Laboratory data

compound & method & thermal conductivity [W/(m K)] \\
\hline
Bi (in the basal plane, 80 K) & experiment & 23 \\
Cu2ZnGeSe4 (300 K) & experiment & 3.21 \\
Ca0.95Sm0.05MnO3 (perovskite, approximate value, 300 K) & experiment & 10 \\
C (amorphous, film, ta-C, tetrahedral amorphous carbon, 70 nm thick, 298 K) & experiment & 3.5 \\
C (pyrolytic graphite, in the basal plane, 973 K) & experiment & 549 \\
BeO (293.2 K) & experiment & 217.5 \\
P (Cmce, polycrystal, black, 273 K) & experiment & 13.2 \\
Tb3Ga5O12 (Ia-3d, garnet, 300 K) & experiment & 4.5 \\
(Sm0.2Eu0.2Tb0.2Dy0.2Lu0.2)2Zr2O7 (1273 K) & experiment & 0.86 \\
C (amorphous, 600 K) & experiment & 2.19 \\
ZnSnAs2 (F-43m, high-temperature, sphalerite, 300 K) & experiment & 7.6 \\
Zr (373 K) & experiment & 20.4 \\
Lu (along c, 150 K) & experiment & 26 \\
Si3N4 (ceramic) & experiment & 20.93 \\
BeO (refractory material, 373.2 K) & experiment & 213 \\
Be3Al2Si6O18 (P6/mcc, beryl, along c, 298 K) & experiment & 9.4 \\